## Ni (at 500 nm)
Experimental results
extinction coefficient: 2.975

## Au (at 1000 nm, fcc)
Experimental results
extinction coefficient: 6.044

## Bi (at 589.3 nm, bulk metal)
Experimental results
extinction coefficient: 3.66

## Ir (at 8266 nm)
Experimental results
extinction coefficient: 45.2

## CoSi2 (Fm-3m, film, at 1550 nm, fluorite, thin film grown by MBE)
Experimental results
extinction coefficient: 6.824

## CN0.4 (amorphous, film, at 310 nm, maximum; ion-beam deposited at 200 eV, 298 K)
Experimental results
extinction coefficient: 0.62

## GaAs (at 436 nm)
Experimental results
extinction coefficient: 1.25

## ThO2 (amorphous, film, at 240 nm)
Experimental results
extinction coefficient: 0.005

## Al2O3 (at 103.2 nm)
Experimental results
extinction coefficient: 1.09

## Ag (at 589 nm)
Experimental results
extinction coefficient: 3.44

## In0.53Ga0.47As (film, at 1500 nm)
Experimental results
extinction coefficient: 0.123

## GaP (at 500 nm)
Experimental results
extinction coefficient: 0.00247

## HfSi2 (film, at 13776 nm, polycrystalline film)
Experimental results
extinction coefficient: 16.457

## Pd (at 4762 nm)
Experimental results
extinction coefficient: 15.3

## SiO0.47N0.49 (film, at 248 nm)
Experimental results
extinction coefficient: 0.603

## Au (film, at 600 nm, evaporated mirror coating)
Experimental results
extinction coefficient: 2.897